TeO2 (P41212, paratellurite, along [101]) by measurement -> longitudinal speed of sound 3.64 km/s
Mo by measurement -> longitudinal speed of sound 6.48 km/s
Mg2SiO4 (spinel, VRH aggregate from single-crystal moduli, 298 K) by measurement -> longitudinal speed of sound 9.79 km/s
NiFe2O4 (Fd-3m, polycrystal, spinel) by measurement -> longitudinal speed of sound 7.23 km/s
Na0.44Ca0.56Al1.56Si2.44O8 (plagioclase, along [010]) by measurement -> longitudinal speed of sound 8 km/s
Li (cubic, 0 K) by measurement -> longitudinal speed of sound 5.868 km/s
Th (cubic, along [111], 298 K) by measurement -> longitudinal speed of sound 3.22 km/s
Mg1.86Fe0.14SiO4 (olivine, quasi-longitudinal, along [110]) by measurement -> longitudinal speed of sound 8.658 km/s
GaAs (along [110], 293 K) by measurement -> longitudinal speed of sound 5.24 km/s
Pb (isotropic material) by measurement -> longitudinal speed of sound 2.1 km/s
TiO2 (298 K) by measurement -> longitudinal speed of sound 9.15 km/s
MgAl2O4 (Fd-3m, spinel) by measurement -> longitudinal speed of sound 9.93 km/s
KAl3Si3O10(OH)2 (muscovite, along [001]) by measurement -> longitudinal speed of sound 4.44 km/s
Pb (298 K) by measurement -> longitudinal speed of sound 1.96 km/s
KH2PO4 (tetragonal, along [100], 293 K) by measurement -> longitudinal speed of sound 5.5 km/s
BeO (ceramic, sample density 2.84 g/cm3, not fully dense) by measurement -> longitudinal speed of sound 11.5 km/s